Reported measurements

- Cu (for Cu): activation energy of diffusion (measured) 199 kJ/mol
- Na (polycrystal, first term of two-exponential fit, for Na, 195 to 371 K): activation energy of diffusion (measured) 48.15 kJ/mol